MgFe2O4 (spinel, octahedral site, formed in olivine heated 70 h at 1200 °C, for Fe, 298 K) | experimental | hyperfine field 48.9 T
Fe2.91Sn0.09O4 (powder, spinel, octahedral B1 site, 55 nm particles, for Fe, 300 K) | experimental | hyperfine field 45.4 T
Fe0.917Ga0.083 (disordered bcc, average, higher-field of two sites, for Fe) | experimental | hyperfine field 32.5 T
Fe2O3 (powder, maghemite, tetrahedral A site Fe3+; natural sample, for Fe, 80 K) | experimental | hyperfine field 50.2 T
Gd3Fe5O12 (polycrystal, garnet, octahedral a site, for Fe, 300 K) | experimental | hyperfine field 49 T
FeSn (P6/mmm, B35, average over sextets, for Fe, 359 K) | experimental | hyperfine field 5.6 T
Gd (for Gd, 4.2 K) | experimental | hyperfine field 35 T
Ni (57Fe probe in Ni host, for Fe, 0 K) | experimental | hyperfine field 28 T
MgFe2O4 (Fd-3m, spinel, octahedral site; formed in olivine heated at 1200 °C, for Fe, 298 K) | experimental | hyperfine field 48.7 T
Y3Fe5O12 (Ia-3d, garnet, octahedral a site, 0.50 T applied field, for Fe, along [100], 298 K) | experimental | hyperfine field 46.7 T
YCo11.8Fe0.2B6 (18h site, h1 subspectrum, for Fe, 4.2 K) | experimental | hyperfine field 14.3 T
SrFe12O19 (powder, M-type hexagonal ferrite, 4f1 tetrahedral site, for Fe, 298 K) | experimental | hyperfine field 48.89 T
La2Fe14B (8j1 site, for Fe, 298 K) | experimental | hyperfine field 27.6 T
Fe (dilute impurity in iron host, for As) | experimental | hyperfine field 34.4 T
Fe2O3 (powder, ε, orthorhombic, Fe1 and Fe2 sites, for Fe, 298 K) | experimental | hyperfine field 44.1 T
Fe3O4 (Fe3+ site, component of multiphase Fe-Si sample, for Fe, 298 K) | experimental | hyperfine field 48.3 T